Reported measurements

KVO3 (at 589 nm, middle principal value) was studied experimentally, and its refractive index equals 1.8.
Zn2Fe(PO4)2(H2O)4 (at 589 nm, phosphophyllite, least principal value) was studied experimentally, and its refractive index equals 1.6.
CaFeAlSiO6 (at 589 nm, clinopyroxene, greatest principal value) was studied experimentally, and its refractive index equals 1.9.
As measured, Sr(OH)2(H2O)8 (P4/ncc, at 589 nm, tetragonal, in the basal plane) is found to have a refractive index of 1.5.
Ge (film, at 400 nm, evaporated) was studied experimentally, and its refractive index equals 2.3.
CuGaS2 (at 10600 nm, in the basal plane) was studied experimentally, and its refractive index equals 2.4.
As measured, SiO2 (amorphous, at 226.503 nm, fused quartz, 291 K) is found to have a refractive index of 1.5.
As measured, KBr (at 3000 nm) is found to have a refractive index of 1.5.
MgBaF4 (at 644.025 nm, least principal value, 295 K) was studied experimentally, and its refractive index equals 1.4.
As measured, Ba5(PO4)3F (at 589 nm, in the basal plane) is found to have a refractive index of 1.7.
As measured, K5Nd(SO4)4 (at 589 nm, least principal value) is found to have a refractive index of 1.5.
HCrO2 (at 589 nm, middle principal value) was studied experimentally, and its refractive index equals 2.2.
As measured, As2Se3 (amorphous, film, at 632.8 nm, 60 nm film) is found to have a refractive index of 3.2.
FeSO4OH (at 589 nm, greatest principal value) was studied experimentally, and its refractive index equals 1.9.
Zn0.5Mg0.5Ga2O4 (Fd-3m, at 800 nm, spinel) was studied experimentally, and its refractive index equals 1.9.
As measured, NaMgF3 (at 589 nm, orthorhombic perovskite (neighborite)) is found to have a refractive index of 1.4.
As measured, TiO2 (in the visible) is found to have a refractive index of 2.7.
CaS2O6(H2O)4 (at 687 nm, rhombohedral, along c) was studied experimentally, and its refractive index equals 1.5.
FeWO4 (at 671 nm, ferberite, middle principal value) was studied experimentally, and its refractive index equals 2.4.
As measured, Ta2O5 (film, at 1030 nm) is found to have a refractive index of 2.1.
GaAs (polycrystal, at 2070 nm, Se- or Te-doped, n~1e18 cm-3, 300 K) was studied experimentally, and its refractive index equals 3.3.
NaAlSi2O6 (at 589 nm, jadeite, least principal value) was studied experimentally, and its refractive index equals 1.6.
As measured, SiO2 (C2/c, at 589 nm, coesite, synthetic, least principal value) is found to have a refractive index of 1.6.
CuGaSe2 (at 2000 nm, tetragonal, along c) was studied experimentally, and its refractive index equals 2.8.